composition & method & unit cell \\
\hline
Y (P63/mmc, hcp, 298 K) & experiment & a = 3.66 Å \\
Bi2Sr2Ca2Cu3O10 (I4/mmm, Bi-2223) & experiment & a = 3.8 Å, c = 37.1 Å \\
NaLiZnS2 & experiment & a = 3.97 Å, c = 6.72 Å \\
SrFeO3 (perovskite) & experiment & a = 3.87 Å \\
Bi3Ti1.5W0.5O9 (powder, n = 2 Aurivillius, orthorhombic A2_1am, 298 K) & experiment & a = 5.4 Å, b = 5.37 Å, c = 24.94 Å \\
Cu2MnGeTe4 (cubic) & experiment & a = 6.15 Å \\
Zr(SO4)2(H2O)4 (zircosulfate) & experiment & a = 25.92 Å, b = 11.62 Å, c = 5.53 Å \\
Na4Mn14O27(H2O)9 (synthetic birnessite, orthorhombic) & experiment & a = 8.54 Å, b = 15.39 Å, c = 14.26 Å \\